Experimental results

- U (alpha, along a, 273 to 473 K): linear thermal expansion coefficient (experimental) 25 10⁻⁶/K
- Sn (289 to 372 K): linear thermal expansion coefficient (experimental) 23.3 10⁻⁶/K